Values from experiment

As measured, Na0.415K0.085Bi0.5TiO3 is found to have a piezoelectric coefficient d33 of 161 pC/N.